Measured properties

composition & method & refractive index \\
\hline
Ca3SiO5 (at 589 nm, hexagonal, along c) & experiment & 1.716 \\
AgNO3 (Pbca, at 589 nm, orthorhombic, least principal value) & experiment & 1.729 \\
LiB3O5 (at 500 nm, middle principal value, 298 K) & experiment & 1.61 \\
K3Fe(CN)6 (P21/c, at 589 nm, monoclinic, least principal value) & experiment & 1.566 \\
SrCO3 (at 589 nm, greatest principal value, 298 K) & experiment & 1.666 \\
NaNO3 (green light, in the basal plane) & experiment & 1.59 \\
Be2SiO4 (at 589 nm, phenacite, lower of the two principal indices) & experiment & 1.65 \\
Al2O3 (at 589 nm, α, corundum, in the basal plane) & experiment & 1.768 \\
(UO2)3(AsO4)2(H2O)12 (at 589 nm, troegerite, least principal value) & experiment & 1.59 \\
GaAs (at 800 nm) & experiment & 3.68 \\
SrTe (at 656 nm) & experiment & 2.367 \\
Ca2UO2(CO3)3(H2O)10 (at 589 nm, liebigite, orthorhombic) & experiment & 1.502 \\